| formula | melting point [°C], measured |
|---|---|
| SrCl2 | 872 |
| FeAl2O4 (spinel) | 1780 |
| LiF (literature value) | 848 |
| VO (approximate) | 1800 |
| PCl5 (triple point, at saturation pressure) | 160 |
| Pb6Sb10S21 (triclinic, incongruent) | 582 |
| Ga (α, orthorhombic) | 30 |
| H2O2 (solid) | 0 |
| NH4H2PO4 (I-42d, H2_2 tetragonal) | 190 |
| BaI2 | 711 |
| Pd3Be (incongruent) | 960 |
| Pb(PO3)2 | 670 |
| MgI2(H2O)8 | 42 |
| U3Sb4 (body-centred cubic) | 1700 |
| K2Al2Si2O8 | 1750 |
| ZnIn2Se4 | 980 |